Values from experiment

[measured] Si (diamond cubic, 300 K): density = 2328 kg/m³
[measured] Ni (298 K): density = 8901 kg/m³
[measured] Fe0.582Mn0.306Si0.112: density = 7200 kg/m³
[measured] Pu (α, 298 K): density = 19860 kg/m³
[measured] Tb (293 K): density = 8229 kg/m³
[measured] Fe2O3 (P4132, γ (maghemite)): density = 4860 kg/m³
[measured] MoS2 (hexagonal, natural molybdenite): density = 4900 kg/m³
[measured] Al (99.999% purity, 298 K): density = 2699 kg/m³
[measured] Si3N4 (amorphous, film, PECVD film, 497 nm thick): density = 2500 kg/m³
[measured] HgI2 (yellow orthorhombic, 400 K): density = 6094 kg/m³
[measured] U (polycrystal, 600 K): density = 18790 kg/m³
[measured] Zn (P63/mmc, hcp, 293 K): density = 7133 kg/m³